Experimental results

UO2 (298 to 1273 K) by measurement -> linear thermal expansion coefficient 11.19 10⁻⁶/K
Ti4C2S2 (Ti4C2S2 type, hexagonal, along c, 298 to 1222 K) by measurement -> linear thermal expansion coefficient 8.82 10⁻⁶/K
Mg2Si by measurement -> linear thermal expansion coefficient 14.8 10⁻⁶/K
AsSe (amorphous) by measurement -> linear thermal expansion coefficient 28.1 10⁻⁶/K
W (Im-3m, bcc, 300 K) by measurement -> linear thermal expansion coefficient 4.31 10⁻⁶/K
FeF2 (tetragonal, along c, 298 K) by measurement -> linear thermal expansion coefficient -0.27 10⁻⁶/K
Mg (in the basal plane, 14 K) by measurement -> linear thermal expansion coefficient 0.13 10⁻⁶/K
Sn (white) by measurement -> linear thermal expansion coefficient 23.5 10⁻⁶/K
P (273 to 313 K) by measurement -> linear thermal expansion coefficient 125.3 10⁻⁶/K
SiC (ceramic, pressureless sintered with aids, density 3.13 g/cm3, 298 to 1473 K) by measurement -> linear thermal expansion coefficient 4.8 10⁻⁶/K
PbCl2 (orthorhombic, along c, 298 K) by measurement -> linear thermal expansion coefficient 17 10⁻⁶/K
HgTe (F-43m, sphalerite, 300 K) by measurement -> linear thermal expansion coefficient 4.6 10⁻⁶/K
Zn (hcp, 298 K) by measurement -> linear thermal expansion coefficient 30.2 10⁻⁶/K
B4C (mean, 293 to 973 K) by measurement -> linear thermal expansion coefficient 4.5 10⁻⁶/K
Ti3AlCN by measurement -> linear thermal expansion coefficient 7.5 10⁻⁶/K
NaF (300 K) by measurement -> linear thermal expansion coefficient 32.2 10⁻⁶/K
TiO2 (I41/amd, anatase, in the basal plane, 313 K) by measurement -> linear thermal expansion coefficient 4.68 10⁻⁶/K
Cr0.83Fe0.17 (film, electrodeposited, 18% Fe taken as weight percent, 293 to 1323 K) by measurement -> linear thermal expansion coefficient 11.8 10⁻⁶/K
Pt (293 to 1273 K) by measurement -> linear thermal expansion coefficient 10.1 10⁻⁶/K
SiO2 (quartz, in the basal plane, 273 to 373 K) by measurement -> linear thermal expansion coefficient 14 10⁻⁶/K
TiO2 (P42/mnm, rutile, along c, 299 to 513 K) by measurement -> linear thermal expansion coefficient 9.8 10⁻⁶/K
BeO (hexagonal, along c) by measurement -> linear thermal expansion coefficient 7.47 10⁻⁶/K
Gd (P63/mmc, α, hcp, along c, 373 K) by measurement -> linear thermal expansion coefficient 10 10⁻⁶/K
B (mean coefficient up to this temperature, 1000 K) by measurement -> linear thermal expansion coefficient 8.28 10⁻⁶/K